compound & method & melting point [°C] \\
\hline
S (Fddd, α) & experiment & 113 \\
Bi0.6Tl0.4 (δ) & experiment & 214 \\
AgF2 (approximate) & experiment & 690 \\
La2S3 & experiment & 2130 \\
Kr (solid) & experiment & -157 \\
S (β (monoclinic)) & experiment & 119 \\
CrSi2 (hexagonal) & experiment & 1570 \\
LiNaCrO4 & experiment & 412 \\